Experimental results

| formula | Schottky barrier for electrons [eV], experimental |
|---|---|
| InP ((100) face, n-type, chemically etched surface, with Pd, 300 K) | 0.45 |
| Si (n-type, with Co, 300 K) | 0.64 |
| GaAs (effective barrier, n-type, direct contact without SiN interlayer, with Al) | 0.61 |
| GaAs (n-type epilayer, thermally evaporated Au contact, with Au, 301 K) | 0.735 |
| GaN (with Ni) | 0.84 |
| Si (type-B epitaxial interface, with NiSi2) | 0.78 |
| GaAs (tungsten nitride WNx MESFET gate, 673 K) | 0.55 |
| GaAs ((100) face, effective, 0.1 V reverse bias, n-type, NH4OH-treated surface, with Ni) | 0.6 |
| SiC (P63mc, (0001) face, 4H, n-type, contact annealed at 600 C, with W) | 1.09 |
| SiC (P63mc, 4e+15 carriers per cm³, 4H, n-type epilayer, contact annealed at 500 C, ideality factor 1.021, with Mo, 298 K) | 1.36 |
| SiC (P63mc, 4H, n-type, unannealed contact, with Au) | 1.73 |
| Si ((111) face, clean cleaved surface, with Cu) | 0.75 |